Reported measurements

compound, source, bulk modulus [GPa]
BaF2 (PbCl2 type), measured, 79